As measured, Nb80Si16C4 (amorphous) is found to have a superconducting temperature of 4.5 K.